Q: What activation energy of diffusion has been measured for Fe0.507V0.493 (polycrystal, 47 wt% V, for V, 1503 to 1593 K)?
A: 293 kJ/mol.